[measured] HfC (per gram-atom of alloy, calorimetric): Debye temperature = 549 K
[measured] Ca (Fm-3m, fcc, low-temperature limit): Debye temperature = 250 K
[measured] KCl (Fm-3m, halite): Debye temperature = 220 K
[measured] Sr8Ga16Ge30 (calorimetric): Debye temperature = 300 K
[measured] KC8 (effective value for K atom vibrations only, stage 1 graphite intercalation compound, for K, in the basal plane): Debye temperature = 173 K
[measured] Pt (calorimetric, 298 K): Debye temperature = 220 K
[measured] Li0.61CoO2 (fit including Schottky anomaly term, calorimetric): Debye temperature = 501 K
[measured] NaCl (from elastic constants at 0 K, elastic): Debye temperature = 322 K
[measured] Sn (white tin): Debye temperature = 170 K
[measured] NaCl (Fm-3m, NaCl structure, near 0 K, elastic, 0 K): Debye temperature = 320.8 K
[measured] Cu3AsSe4 (300 K): Debye temperature = 169 K
[measured] V3Si (Pm-3n, A15, nonirradiated, calorimetric): Debye temperature = 410 K
[measured] Ti0.5Mo0.5 (bcc): Debye temperature = 390 K
[measured] NbB2 (low temperature, acoustic modes only convention, calorimetric): Debye temperature = 606 K
[measured] Sn (I41/amd, white, approximate value): Debye temperature = 170 K
[measured] Co (hexagonal): Debye temperature = 386 K
[measured] W (high-temperature value, from half the Debye temperature up to it, calorimetric): Debye temperature = 315 K
[measured] Gd (Debye fit to heat capacity where Cv is about half the Dulong-Petit value, calorimetric): Debye temperature = 152 K
[measured] O2 (γ, calorimetric): Debye temperature = 46 K
[measured] Be (from specific heat near T = half the Debye temperature, calorimetric): Debye temperature = 940 K
[measured] O2 (solid, from heat capacity near T = half theta, calorimetric): Debye temperature = 90 K
[measured] W (Debye fit near T = 0.3 theta, calorimetric): Debye temperature = 315 K
[measured] Na (Im-3m, bcc, elastic): Debye temperature = 164 K
[measured] Zr0.91Y0.18O2.09 (low-temperature limit, yttria-stabilised zirconia): Debye temperature = 540 K